Measured properties

## Ti (298 K)
Measured results
standard entropy: 30.76 J/(mol K)

## As4S4 (298 K)
Measured results
standard entropy: 254 J/(mol K)

## Sn (white, 298 K)
Measured results
standard entropy: 51.6 J/(mol K)

## Ti (α, 298.15 K)
Measured results
standard entropy: 30.759 J/(mol K)

## Fe7Si8O22(OH)2 (grunerite, 298 K)
Measured results
standard entropy: 734 J/(mol K)

## Na2SO3 (298 K)
Measured results
standard entropy: 146 J/(mol K)

## LiOH(H2O) (298.15 K)
Measured results
standard entropy: 71.4 J/(mol K)

## Al2O2(OH)2 (diaspore, 298 K)
Measured results
standard entropy: 70.417 J/(mol K)

## NaFeO2 (orthorhombic, 298 K)
Measured results
standard entropy: 88.3 J/(mol K)

## EuSe (Fm-3m, rock-salt, 298 K)
Measured results
standard entropy: 106.3 J/(mol K)

## Th (α, cubic, 298.15 K)
Measured results
standard entropy: 53.387 J/(mol K)

## TiO (298 K)
Measured results
standard entropy: 35 J/(mol K)